Reported measurements

formula & method & extinction coefficient \\
\hline
Cu (at 539 nm) & experiment & 2.59 \\
Ag (at 123.98 nm, 298 K) & experiment & 0.557 \\
Cr (at 488 nm) & experiment & 3.3 \\
ZnS (F-43m, at 150 nm, cubic) & experiment & 1.47 \\
CrO3 (film, at 193 nm) & experiment & 0.6504 \\
ZrSi2 (film, at 413.3 nm, polycrystalline film) & experiment & 2.96 \\
Sn (film, at 10000 nm, 293 K) & experiment & 46.4 \\
Sb (at 1500 nm, in the basal plane) & experiment & 5.7175 \\
SiO2 (film, at 193 nm, ion beam sputtered) & experiment & 0.001 \\
Na (yellow light) & experiment & 2.61 \\
CdTe (film, at 400 nm) & experiment & 1 \\
TiO2 (film, at 640 nm, 140 nm thick, substrate at 175 C) & experiment & 0.021 \\
Pb (at 488 nm) & experiment & 3.27 \\
Cu (at 436 nm) & experiment & 2.33 \\
InP (at 746.9 nm, 740 K) & experiment & 0.34305 \\
Au (at 600 nm, 298 K) & experiment & 2.9854 \\
ThO2 (amorphous, film, at 240 nm) & experiment & 0.005 \\
Au (film, at 450 nm, evaporated mirror coating) & experiment & 1.88 \\
Pt (at 257 nm, electrolytic) & experiment & 1.65 \\
Si (at 532 nm) & experiment & 0.0324 \\
GaAs (at 650 nm) & experiment & 0.18 \\
Al (at 500 nm) & experiment & 5.58 \\
Cu (at 12398 nm) & experiment & 71.57 \\
Pt (at 2000 nm) & experiment & 9.7 \\
InP (at 310 nm, 524 K) & experiment & 1.7843 \\
TiO2 (I41/amd, film, at 266 nm, anatase, reactive sputter deposited, 298 K) & experiment & 1.5 \\
Ge (Fd-3m, at 826.6 nm, diamond) & experiment & 0.298 \\
Ag (at 488 nm) & experiment & 2.8 \\
Pd2Si (at 12398 nm, hexagonal, along c) & experiment & 30.757 \\
Ni (film, at 550 nm, indicative, varies with preparation) & experiment & 3.322 \\
MgF2 (at 58.4 nm) & experiment & 0.33 \\
FeSi2 (film, at 12398 nm, defect CsCl, metallic phase, epitaxial on Si) & experiment & 8.156 \\